Laboratory data

## Ti3AlC2 (312 MAX phase, elastic)
Lab-measured results
Debye temperature: 758 K

## NaClO3
Lab-measured results
Debye temperature: 234 K